CoSb (approximate) | measured | melting point 1190 °C
HoI3 (hexagonal) | measured | melting point 994 °C
CaCl2(H2O)6 | measured | melting point 28 °C
ThOF2 | measured | melting point 900 °C
InF3 (hexagonal, approximate) | measured | melting point 1170 °C
HfC (fcc) | measured | melting point 3950 °C
CdTe | measured | melting point 1090 °C
U3Sb4 (body-centred cubic) | measured | melting point 1695 °C
Sn | measured | melting point 231 °C
Cu2Cd3GeS6 (incongruent) | measured | melting point 1056 °C
NaAlSi2O6 (jadeite) | measured | melting point 1060 °C
Zr3Al2 (incongruent) | measured | melting point 1480 °C
Li0.292Mg0.708 (congruent maximum of solid solution, composition approximate) | measured | melting point 594 °C
Mg | measured | melting point 648 °C
Na2WO4 (anhydrous salt) | measured | melting point 698 °C
CaSiO3 (P-1, α (cyclowollastonite)) | measured | melting point 1544 °C
CCl4 | measured | melting point -22.6 °C
Na2Se5 | measured | melting point 158 °C
GaP (under 30 atm) | measured | melting point 1465 °C
HCl (solid) | measured | melting point -114.8 °C
CrF5 (VF5 type) | measured | melting point 30 °C
Ca (Im-3m, bcc) | measured | melting point 850 °C
Tl6Ge2Te6 (incongruent) | measured | melting point 416 °C
TaC | measured | melting point 3877 °C